Measured properties

Experiment gives Mn1.08Bi (quenched high-temperature phase, metastable, quenched from high temperature) a Curie temperature of 440 K. Experiment gives SmOs4Sb12 (Im-3, filled skutterudite, approximate, weak ferromagnetism) a Curie temperature of 3 K. Experiment gives Gd0.8Dy0.2 a Curie temperature of 264 K. Experiment gives Mg1.3Fe1.4Ti0.3O4 (Fd-3m, polycrystal, spinel, quenched from 1200 C) a Curie temperature of 430 K. Experiments find that EuO (film, epitaxial on MgO(001)) has a Curie temperature of 69 K. Experiments find that UGe2 has a Curie temperature of 53 K. Experiment gives La0.6Ba0.4Fe0.1Mn0.9O3 (polycrystal) a Curie temperature of 181 K. Experiment gives UP0.63Se0.37 (polycrystal) a Curie temperature of 113 K. Experiment gives La0.7Ca0.3MnO3 (approximate; paramagnetic insulator to ferromagnetic metal transition) a Curie temperature of 250 K. Experiments find that Co20Ti3B6 (Fm-3m, Cr23C6 type) has a Curie temperature of 478 K. Experiment gives CeSi1.8 a Curie temperature of 9 K. Experiments find that Mn3CuN (antiperovskite, ferrimagnetic-paramagnetic transition) has a Curie temperature of 150 K. Experiments find that Rh2MnGa (B2, approximate, canted ferromagnet) has a Curie temperature of 80 K. Experiments find that Eu0.66Nd0.34O0.66N0.34 (Fm-3m, NaCl type) has a Curie temperature of 80 K. Experiment gives CrSe2 (film, 16 layers thick, CVD-grown on WSe2) a Curie temperature of 110 K. Experiment gives Nd1.107Fe4B4 a Curie temperature of 16 K. Experiments find that Sm0.6Sr0.4MnO3 has a Curie temperature of 115 K. Experiment gives Gd4Sb3 (anti-Th3P4 type (anti D7_3)) a Curie temperature of 260 K. Experiments find that La2Fe14B (tetragonal R2Fe14B) has a Curie temperature of 530 K. Experiment gives La1.2Sr1.0Ca0.8Mn2O7 (I4/mmm, ceramic, Sr3Ti2O7 type, in 0.1 T field) a Curie temperature of 71 K. Experiments find that Fe (Im-3m, α, bcc) has a Curie temperature of 1050 K. Experiment gives CuCrMnO4 a Curie temperature of 45 K. Experiment gives Tb (P63/mmc, hcp) a Curie temperature of 220 K. Experiments find that Fe2MoO4 (inverse spinel) has a Curie temperature of 348 K. Experiments find that GdN has a Curie temperature of 65 K. Experiments find that Pr2Co12Si2B has a Curie temperature of 470 K. Experiment gives Fe0.938Au0.062 a Curie temperature of 1040 K. Experiments find that La0.7Sr0.3CoO3 (polycrystal) has a Curie temperature of 226 K. Experiment gives Cu2OSeO3 (P213, approximate; locally ferrimagnetic, helical ground state) a Curie temperature of 59 K. Experiment gives La0.7Sr0.3Mn0.9Ni0.1O3 (R-3c) a Curie temperature of 289 K. Experiment gives Au4V (I4/m, ordered Ni4Mo type, better stoichiometry and order) a Curie temperature of 67 K. Experiments find that Co (crystalline) has a Curie temperature of 1400 K.